Cr2(OH)(NH3)10Cl5(H2O)2 | experimental | unit cell a = 23.656 Å, b = 7.36 Å, c = 16.718 Å
C12.6AuCl3 (stage 1 graphite intercalation compound, c-axis identity period (layer repeat)) | experimental | unit cell c = 6.8 Å
Sr10(PO4)6Cl2 (apatite) | experimental | unit cell c = 7.184 Å
W (bcc) | experimental | unit cell a = 3.17 Å
GeMo3 (Pm-3n, A15) | experimental | unit cell a = 4.933 Å
H2SO4 | experimental | unit cell a = 8.54 Å, b = 4.7 Å, c = 8.14 Å
GdFe4P12 (Im-3, filled skutterudite) | experimental | unit cell a = 7.795 Å
Ho2Ni21B6 (Fm-3m, 298 K) | experimental | unit cell a = 10.641 Å
RuSi1.5 (tetragonal, approximate composition) | experimental | unit cell c = 8.954 Å
Ti8Al22Fe3 (Pm-3m, T3, Cu3Au type, approximate composition) | experimental | unit cell a = 3.981 Å
Na5(Al5Si11O32)(H2O)11 (gobbinsite) | experimental | unit cell a = 9.8 Å, b = 10.15 Å, c = 10.1 Å
Cu2CdSiS4 (orthorhombic, low-temperature modification) | experimental | unit cell b = 6.489 Å